| Crystal | $E_g$ (eV) |
|---|---|
| SmMo₆Se₈ | 0 |
| Na₄SnS₄ | 3.25 |